Eg(BiTeI) = 0.38 eV.

Take the band gap of Bi2MoO6 to be approximately 2.7 eV.

The band gap in Bi2Ti2O7 amounts to 3.0 eV.

SrPd2Bi2 has no band gap: it is a metal.